According to lab measurements, Pt (enthalpy of atomisation at 298 K, 298 K) has a cohesive energy of 566 kJ/mol.
In the laboratory, P (0 K) shows a cohesive energy of 315.7 kJ/mol.
In the laboratory, Al (standard enthalpy of atomization) shows a cohesive energy of 331 kJ/mol.
In the laboratory, Ra (0 K) shows a cohesive energy of 159 kJ/mol.
According to lab measurements, Bi (enthalpy of atomization at room temperature, 298 K) has a cohesive energy of 207 kJ/mol.
In the laboratory, Sb shows a cohesive energy of 259 kJ/mol.
According to lab measurements, K (enthalpy of formation of monatomic gas at 298 K, 298 K) has a cohesive energy of 88.9 kJ/mol.
In the laboratory, Na (Im-3m, bcc, enthalpy of sublimation) shows a cohesive energy of 108 kJ/mol.